Laboratory data

As measured, As (metallic) is found to have a density of 5.72 g/cm³.
As measured, HoAl3 (cubic) is found to have a density of 5.324 g/cm³.
Lu (298 K) was studied experimentally, and its density equals 9.79 g/cm³.
As measured, SiO2 (tridymite, monoclinic) is found to have a density of 2.27 g/cm³.
KHCO3 (P21/c, kalicinite, synthetic, specific gravity) was studied experimentally, and its density equals 2.17 g/cm³.
As measured, P (red III, poorly crystalline) is found to have a density of 2.31 g/cm³.
As measured, MgHPO4(H2O)7 (monoclinic, 288 K) is found to have a density of 1.728 g/cm³.
As measured, BiSI (Pnma, paraelectric phase I) is found to have a density of 6.75 g/cm³.
As measured, TiSe2 (hexagonal) is found to have a density of 5.26 g/cm³.
As measured, BN (hexagonal) is found to have a density of 2.18 g/cm³.
Al2O3 (fibre, given as relative density) was studied experimentally, and its density equals 3.9 g/cm³.
SnO (P4/nmm, romarchite, X-ray density) was studied experimentally, and its density equals 6.398 g/cm³.
As measured, VC (cubic, theoretical density) is found to have a density of 5.71 g/cm³.
As measured, ZrOS (P213, cubic) is found to have a density of 4.87 g/cm³.
As measured, VSi2 (300 K) is found to have a density of 4.6 g/cm³.
As measured, Cu (copper, 298 K) is found to have a density of 8.932 g/cm³.
FeSbSe (P21/c, arsenopyrite type, 298 K) was studied experimentally, and its density equals 7.65 g/cm³.
CaMnSiO4 (Pnma, glaucochroite) was studied experimentally, and its density equals 3.48 g/cm³.
B (298 K) was studied experimentally, and its density equals 2.35 g/cm³.
As measured, CaSO4(H2O)2 (gypsum, approximate specific gravity) is found to have a density of 2.3 g/cm³.
As measured, SnO2 (P42/mnm, cassiterite, from specific gravity) is found to have a density of 6.95 g/cm³.
As measured, TiH2 (298 K) is found to have a density of 3.75 g/cm³.
As measured, Pb4FeSb6S14 (P21/c, jamesonite, calculated from X-ray cell) is found to have a density of 5.67 g/cm³.
As measured, CaCO3 (specific gravity of chalk pigment) is found to have a density of 2.7 g/cm³.
As measured, Cs2NaLaBr6 (Ce-doped) is found to have a density of 3.9 g/cm³.
TeO2 (Pbca, tellurite) was studied experimentally, and its density equals 5.9 g/cm³.
UN (fcc, theoretical density) was studied experimentally, and its density equals 14.3 g/cm³.
BaTi4O9 (298 K) was studied experimentally, and its density equals 4.55 g/cm³.
As measured, UO2(IO3)2 (288 to 298 K) is found to have a density of 5.2 g/cm³.
As measured, CuCrSnSe4 (cubic, directly measured density) is found to have a density of 5.94 g/cm³.
As measured, MgCO3 (298 K) is found to have a density of 3.1 g/cm³.
As measured, Bi4PbTe7 (P-3m1, kochkarite, calculated from X-ray cell) is found to have a density of 7.89 g/cm³.